Laboratory data

Experiments find that Gd (P63/mmc, α, hcp, along a, 298 K) has a resistivity of 135.1 μΩ cm.
Experiment gives Be (residual resistivity ratio 15.5, in the basal plane, 300 K) a resistivity of 3.67 μΩ cm.
Experiments find that CeN (298 K) has a resistivity of 17 μΩ cm.
Experiment gives Nb2Al (sigma) a resistivity of 300 μΩ cm.
Experiments find that Ca70Al29.9Au0.1 (amorphous, metallic glass) has a resistivity of 297 μΩ cm.
Experiment gives Fe (conductivity, commercial-purity iron) a resistivity of 9.35 μΩ cm.
Experiments find that HfC0.62 (298 K) has a resistivity of 159 μΩ cm.
Experiment gives Al (fcc) a resistivity of 2.67 μΩ cm.
Experiment gives Cu (fcc, bulk) a resistivity of 1.7 μΩ cm.
Experiments find that Ni0.766Cr0.222Mo0.012 (annealed 400 C 1 h, nominal composition converted from wt%) has a resistivity of 110.9 μΩ cm.
Experiments find that Fe (pure) has a resistivity of 9.65 μΩ cm.
Experiments find that Ag0.949Pd0.051 (polycrystal, 293 K) has a resistivity of 3.7 μΩ cm.